Values from experiment

[experimental] Ag2HPO4 (at 589 nm, hexagonal, relative to air, in the basal plane): refractive index = 1.8
[experimental] ZrO2 (film, at 500 nm): refractive index = 2
[experimental] V2O5 (film, at 400 nm, sol-gel, sol synthesized at 25 °C, annealed 320 °C, slightly non-stoichiometric): refractive index = 2.3
[experimental] BaTiO3 (at 589 nm, tetragonal, in the basal plane): refractive index = 2.4
[experimental] Cu2Cl(OH)3 (at 589 nm, atacamite, middle principal value): refractive index = 1.9
[experimental] AgGaS2 (I-42d, chalcopyrite, mid-infrared): refractive index = 2.4
[experimental] Pb9Ag3Cu8Cl21(OH)16(H2O) (at 589 nm, boleite, along c): refractive index = 2
[experimental] Ca4Mn4(SiO4)5(H2O)4 (at 589 nm, orientite, least principal value): refractive index = 1.8
[experimental] KNbO3 (at 488 nm, greatest principal value): refractive index = 2.4
[experimental] LiF (film, at 488 nm): refractive index = 1.4
[experimental] Li2BeSiO4 (at 589 nm, liberite, greatest principal value): refractive index = 1.6
[experimental] Na2SO3 (least principal value): refractive index = 1.5